{"formula": "V5Se8", "source": "measured", "magnetic order": "antiferromagnetic"}
{"formula": "BiFeO3 (R3c, rhombohedral perovskite, G-type with spin cycloid)", "source": "measured", "magnetic order": "antiferromagnetic"}
{"formula": "Na3Co2SbO6", "source": "measured", "magnetic order": "antiferromagnetic"}
{"formula": "BiMnO3 (monoclinically distorted perovskite)", "source": "measured", "magnetic order": "ferromagnetic"}
{"formula": "Dy (low temperature)", "source": "measured", "magnetic order": "ferromagnetic"}
{"formula": "Nd5Fe18B18 (Pccn, η, orthorhombic Nowotny phase)", "source": "measured", "magnetic order": "ferromagnetic"}
{"formula": "ZnCr2O4", "source": "measured", "magnetic order": "antiferromagnetic"}
{"formula": "FeF3 (Fd-3m, pyrochlore, tetrahedral 109 degree spin structure)", "source": "measured", "magnetic order": "antiferromagnetic"}